Laboratory data

composition & method & activation energy of diffusion [eV] \\
\hline
Si (annealed with crushed silicon getter, for Si, 1028 to 1098 K) & experiment & 4.73 \\
GaAs (apparent activation energy, for Li) & experiment & 1 \\
Co (Fm-3m, fcc, for Co, 923 to 1743 K) & experiment & 3.15 \\
CdTe (at P(Cd, c.s.), for In, 873 to 1173 K) & experiment & 1.1 \\
LiNbO3 (for Zn) & experiment & 1.6 \\
Si (interstitial, for Pd, 975 to 1593 K) & experiment & 0.22 \\
ZnS (P63mc, wurtzite, for Zn, 1213 to 1303 K) & experiment & 3.25 \\
SiO2 (amorphous, film, for K) & experiment & 1.09 \\
Si0.7Ge0.3 (for Sb) & experiment & 3.89 \\
UO2 (Fm-3m, fluorite, cation tracer diffusion, for U) & experiment & 5.6 \\
Cu (for Cu, 1123 to 1333 K) & experiment & 2.15 \\
Nb (bcc, for Nb) & experiment & 4.1 \\